According to lab measurements, Mo (polycrystal, wire) has a melting point of 2625 °C.

In the laboratory, Mg (cph) shows a melting point of 649 °C.

According to lab measurements, Zn3P2 (tetragonal) has a melting point of 1160 °C.

According to lab measurements, Ta4ZrC5 has a melting point of 3940 °C.

In the laboratory, Cu (99.95% commercial purity) shows a melting point of 1084.5 °C.

In the laboratory, Al2Se3 shows a melting point of 960 °C.

In the laboratory, LaBr3 (hexagonal) shows a melting point of 789 °C.

According to lab measurements, KAlGe3O8 (feldspar) has a melting point of 1122 °C.

According to lab measurements, Na3PO3S(H2O)12 has a melting point of 60 °C.

In the laboratory, Ti5Si4 (incongruent (peritectic)) shows a melting point of 1920 °C.

According to lab measurements, Nb0.42Hf0.58 (bcc, minimum of the solid-solution melting curve) has a melting point of 2065 °C.

According to lab measurements, Sn2SbS2I3 (congruent) has a melting point of 400 °C.

In the laboratory, Al2S3 shows a melting point of 1097 °C.

In the laboratory, ZnSe shows a melting point of 1522 °C.

According to lab measurements, KThF5 has a melting point of 893 °C.

According to lab measurements, Al2O3 has a melting point of 2020 °C.